Values from experiment

Experiment gives Hg2Br2 (298 K) a standard entropy of 219 J/(mol K).
Experiments find that ZrO2 (298 K) has a standard entropy of 51 J/(mol K).
Experiment gives H6(NH4)3Al5(PO4)8(H2O)18 (ammonium taranakite) a standard entropy of 1420 J/(mol K).
Experiments find that NpO2 (298 K) has a standard entropy of 80 J/(mol K).